Experimental results

Experiments find that In2O3 (direct) has an optical gap of 3.7 eV.
Experiment gives ZnO (P63mc, film, wurtzite, direct, doped 2 at.% Al, sputtered at 275 C, optical absorption) an optical gap of 3.41 eV.
Experiments find that LiBiO3 (diffuse reflectance) has an optical gap of 1.7 eV.
Experiment gives GaN (bulk intrinsic absorption edge) an optical gap of 3.4 eV.
Experiments find that Cu2O (film, 5 wt% Fe-doped, SILAR-grown) has an optical gap of 2.45 eV.
Experiments find that ZnSnP2 (disordered, direct allowed, cation-disordered, optical absorption, 298 K) has an optical gap of 1.32 eV.
Experiments find that NiO (Fm-3m, film, rocksalt, approximate, optical transmission) has an optical gap of 3.5 eV.
Experiment gives AgI (optical, 300 K) an optical gap of 2.8 eV.